Si (below 5 K, neutron-irradiated then annealed at 780 C, calorimetric) | experimental | Debye temperature 642 K
La (β, fcc) | experimental | Debye temperature 142 K
KCl (elastic) | experimental | Debye temperature 240 K
PbF2 (Fm-3m, fluorite, low-temperature limit) | experimental | Debye temperature 230 K